- K (bcc, 298 K): heat capacity (measured) 29 J/(mol K)
- Ru (mean over range, 273 to 373 K): heat capacity (measured) 26 J/(mol K)
- Si0.7Ge0.3 (p-type, 295.4 K): heat capacity (measured) 22 J/(mol K)
- BaO (298.15 K): heat capacity (measured) 47 J/(mol K)